Experimental results

composition, source, standard entropy [J/(mol K)]
"ZnFe2O4 (franklinite, 298.15 K)", experimental, 150.7